{"formula": "CrCl2(H2O)4 (high-spin, for Cr, 300 K)", "source": "measured", "effective paramagnetic moment [μB]": 4.97}
{"formula": "CsTi(SO4)2(H2O)12 (for Ti, 289 K)", "source": "measured", "effective paramagnetic moment [μB]": 1.79}
{"formula": "Pr0.6Dy0.4Al2 (average over both rare-earth atoms)", "source": "measured", "effective paramagnetic moment [μB]": 7.16}
{"formula": "EuAg0.67Si1.33 (P6/mmm, AlB2 type, for Eu)", "source": "measured", "effective paramagnetic moment [μB]": 7.94}
{"formula": "Cs2ReOCl5 (room-temperature value, spin pairing, for Re, 298 K)", "source": "measured", "effective paramagnetic moment [μB]": 0.43}
{"formula": "Sm2O3 (from susceptibility at T, not Curie-Weiss fit, for Sm, 293 K)", "source": "measured", "effective paramagnetic moment [μB]": 1.5}
{"formula": "PuPt2 (Fd-3m, MgCu2 type, for Pu)", "source": "measured", "effective paramagnetic moment [μB]": 0.89}
{"formula": "Sm3Ni7B2 (P6/mmm, for Sm)", "source": "measured", "effective paramagnetic moment [μB]": 0.79}
{"formula": "PrNiGe2 (Cmcm, CeNiSi2 type, for Pr)", "source": "measured", "effective paramagnetic moment [μB]": 3.2}
{"formula": "CeCuAs2 (P4/nmm, ZrCuSi2 type, low-temperature regime, for Ce, in the basal plane)", "source": "measured", "effective paramagnetic moment [μB]": 2.33}
{"formula": "UCo2Ge2 (I4/mmm, LT, ThCr2Si2 type, for U)", "source": "measured", "effective paramagnetic moment [μB]": 4}
{"formula": "Nd (powder, from chi*T at this temperature, for Nd, 195 K)", "source": "measured", "effective paramagnetic moment [μB]": 3.53}
{"formula": "NdCo4P8Ge4 (Im-3, filled skutterudite, for Nd)", "source": "measured", "effective paramagnetic moment [μB]": 2.59}
{"formula": "Tl2CoF4 (for Co, 298 K)", "source": "measured", "effective paramagnetic moment [μB]": 4.56}
{"formula": "Li3UO4 (for U, 70 to 300 K)", "source": "measured", "effective paramagnetic moment [μB]": 0.44}
{"formula": "Cs2CoF6 (Fm-3m, K2PtCl6 type, for Co, 294 K)", "source": "measured", "effective paramagnetic moment [μB]": 2.97}
{"formula": "NdPt4Ge12 (Im-3, filled skutterudite, for Nd)", "source": "measured", "effective paramagnetic moment [μB]": 3.72}
{"formula": "Fe0.248Pt0.752 (total moment per Fe atom, includes Pt contribution, for Fe)", "source": "measured", "effective paramagnetic moment [μB]": 5.3}
{"formula": "Mn0.02Au0.98 (spin-glass alloy, clusters may enhance moment, for Mn)", "source": "measured", "effective paramagnetic moment [μB]": 10.6}
{"formula": "Zn0.999981Mn0.000019 (polycrystal, 19 ppm Mn, cold-rolled, for Mn)", "source": "measured", "effective paramagnetic moment [μB]": 3.14}
{"formula": "Sb0.92V1.08O4 (powder, rutile type, approximate value, reduced sample, for V)", "source": "measured", "effective paramagnetic moment [μB]": 2.8}
{"formula": "HoN (for Ho)", "source": "measured", "effective paramagnetic moment [μB]": 10.7}
{"formula": "Eu2RuH6 (powder, Sr2RuH6 type, Curie-Weiss fit 85-296 K, for Eu)", "source": "measured", "effective paramagnetic moment [μB]": 7.82}
{"formula": "Nd2(SO4)3(H2O)8 (mean moment at 300 K, for Nd, 300 K)", "source": "measured", "effective paramagnetic moment [μB]": 3.516}